Measured properties

Fe (fcc, for Be, 1373 to 1623 K) | lab-measured | activation energy of diffusion 2.5 eV
Si (self-interstitial contribution to self-diffusion, for Si) | lab-measured | activation energy of diffusion 5 eV
SiO2 (amorphous, film, nitrogen ambient, for As) | lab-measured | activation energy of diffusion 3.7 eV
C (graphite, approximate, for C) | lab-measured | activation energy of diffusion 7 eV
Ge (Sb-doped Ge, for Be) | lab-measured | activation energy of diffusion 2.5 eV
Ge (diamond, for Ge) | lab-measured | activation energy of diffusion 3 eV
Si (interstitial, for Na) | lab-measured | activation energy of diffusion 0.76 eV
GaAs (for Te, 1273 to 1423 K) | lab-measured | activation energy of diffusion 3.5 eV